Reported measurements

| formula | breakdown field [MV/cm], experimental |
|---|---|
| Si (approximate critical field) | 0.3 |